Measurements on SiO2 (cristobalite, average over directions) yield a Poisson's ratio of -0.16. Measurements on Cu (oxygen-free high-conductivity) yield a Poisson's ratio of 0.35. Measurements on KCl (isotropic average from elastic constants, 700 K) yield a Poisson's ratio of 0.285. By experiment, one obtains for Mo (298 K) a Poisson's ratio of 0.33.